Values from experiment

Zr (Im-3m, polycrystal, β, for Ta, 1173 to 1473 K) | lab-measured | diffusion prefactor D0 5.5e-05 cm²/s
InSb (for Co, 713 to 783 K) | lab-measured | diffusion prefactor D0 1e-07 cm²/s
Fe2Al (A2/B2, approximate composition, for In) | lab-measured | diffusion prefactor D0 21 cm²/s
Cu0.96Zn0.04 (for Zn, 1073 K) | lab-measured | diffusion prefactor D0 0.0525 cm²/s
Fe0.84Cr0.16 (polycrystal, for Cr, 1073 to 1673 K) | lab-measured | diffusion prefactor D0 0.19 cm²/s
GaAs (film, acceptor Si, delta-doped layer on (111)A, SiN-capped anneal, for Si, along [111], 1023 to 1223 K) | lab-measured | diffusion prefactor D0 0.0114 cm²/s
Ta (Im-3m, bcc, for Ta, 1261 to 2893 K) | lab-measured | diffusion prefactor D0 0.21 cm²/s
Mo0.65W0.35 (for W, 1773 to 2673 K) | lab-measured | diffusion prefactor D0 28 cm²/s
Ti (α, for C, 973 to 1153 K) | lab-measured | diffusion prefactor D0 5.06 cm²/s
Cu0.52Zn0.48 (for Cu, 770 to 1090 K) | lab-measured | diffusion prefactor D0 0.011 cm²/s
Ta (for H, 273 to 433 K) | lab-measured | diffusion prefactor D0 0.00061 cm²/s
GaAs (for Co) | lab-measured | diffusion prefactor D0 0.0022 cm²/s
RbI (for Xe, 420 to 770 K) | lab-measured | diffusion prefactor D0 0.082 cm²/s
Zr (polycrystal, β, for Nb, 1503 to 1908 K) | lab-measured | diffusion prefactor D0 0.00078 cm²/s
Pt (for Pt) | lab-measured | diffusion prefactor D0 0.14 cm²/s
Nb (bcc, for Nb) | lab-measured | diffusion prefactor D0 1.1 cm²/s
Fe0.8959Si0.1041 (chemical diffusion, for Si, 1173 to 1373 K) | lab-measured | diffusion prefactor D0 1.66 cm²/s
V (Im-3m, bcc, high-temperature term of two-exponential fit, for V) | lab-measured | diffusion prefactor D0 7.5 cm²/s
Au (fcc, divacancy term of two-exponential fit, for Au) | lab-measured | diffusion prefactor D0 0.56 cm²/s
Mg (hexagonal, for Mg, along c) | lab-measured | diffusion prefactor D0 1 cm²/s
Pb (dilute, for Pb) | lab-measured | diffusion prefactor D0 0.28 cm²/s
UN (Fm-3m, polycrystal, rock-salt, nitrogen-deficient UN(1-δ), for U, 1373 to 1873 K) | lab-measured | diffusion prefactor D0 3.2e-07 cm²/s
FeS (for Fe, 823 to 1243 K) | lab-measured | diffusion prefactor D0 0.003 cm²/s
Pt (fcc, for H) | lab-measured | diffusion prefactor D0 0.006 cm²/s